Measured properties

Experiments find that Se (from specific heat at T near half the Debye temperature, calorimetric) has a Debye temperature of 150 K. Experiment gives Ar (solid, from T^3 fit to heat capacity below about 2 K, calorimetric) a Debye temperature of 91.3 K. Experiment gives YB12 (Fm-3m, cubic, approximate) a Debye temperature of 1040 K. Experiments find that Pu (P21/m, powder, α, diffraction) has a Debye temperature of 148 K. Experiment gives KBr (chosen to fit specific heat at 100-300 K, calorimetric, 100 to 300 K) a Debye temperature of 180 K. Experiment gives V3Si (calorimetric) a Debye temperature of 501 K. Experiment gives Ba8Ni3Si43 (Pm-3n, clathrate type-I, diffraction) a Debye temperature of 511 K. Experiments find that Pd (from heat capacity near T = half theta, calorimetric) has a Debye temperature of 275 K.